Be | lab-measured | longitudinal speed of sound 13.18 km/s
KAlSi3O8 (K-feldspar) | lab-measured | longitudinal speed of sound 5.88 km/s
NaBrO3 (cubic, Hill average of single-crystal constants, adiabatic, 298 K) | lab-measured | longitudinal speed of sound 3.954 km/s
Al (298 K) | lab-measured | longitudinal speed of sound 6.36 km/s
SiO2 (α-quartz, isotropic average from single-crystal data, 298 K) | lab-measured | longitudinal speed of sound 6.047 km/s
Na2Al2Si3O10(H2O)2 (natrolite, along [100]) | lab-measured | longitudinal speed of sound 5.64 km/s
NH4H2PO4 (298 K) | lab-measured | longitudinal speed of sound 4.65 km/s
GaP (F-43m, zincblende, along [110], 300 K) | lab-measured | longitudinal speed of sound 6.28 km/s
Al2O3 (along [100]) | lab-measured | longitudinal speed of sound 11 km/s
LiNbO3 (along Y axis) | lab-measured | longitudinal speed of sound 6.88 km/s
Ca0.07Ba0.23Co3.95Ni0.05Sb12 (Im-3, polycrystal, skutterudite, 96% dense, 298 K) | lab-measured | longitudinal speed of sound 4.52 km/s
KH2PO4 (along [100]) | lab-measured | longitudinal speed of sound 5.5 km/s
Fe (Im-3m, polycrystal, bcc) | lab-measured | longitudinal speed of sound 5.925 km/s
NaI (298 K) | lab-measured | longitudinal speed of sound 2.72 km/s
Ti2O3 (R-3c, α-Al2O3 type, Hill average of single-crystal constants, 300 K) | lab-measured | longitudinal speed of sound 8.523 km/s
Al1.7Cr0.3O3 (R-3c, polycrystal, α-corundum structure) | lab-measured | longitudinal speed of sound 10.43 km/s
Mg2SiO4 (forsterite, along [001]) | lab-measured | longitudinal speed of sound 8.544 km/s
NaI (along [110], 293 K) | lab-measured | longitudinal speed of sound 2.66 km/s
SiO2 (amorphous, fused quartz) | lab-measured | longitudinal speed of sound 5.96 km/s
Au (298 K) | lab-measured | longitudinal speed of sound 3.281 km/s
EuO (Fm-3m, along [100], 78 K) | lab-measured | longitudinal speed of sound 4.83 km/s
Ru (298 K) | lab-measured | longitudinal speed of sound 6.534 km/s
Mg2SiO4 (forsterite, along [010]) | lab-measured | longitudinal speed of sound 7.889 km/s
Ag | lab-measured | longitudinal speed of sound 3.8 km/s